Laboratory data

Researchers measured Zr (α, for Ag, in the basal plane, 1063 to 1118 K) and found that its diffusion prefactor D0 is 0.059 cm²/s.